The band-gap energy is 1.45 eV for Cs₂SnAs₂Se₉ and 0.45 eV for PdPAs.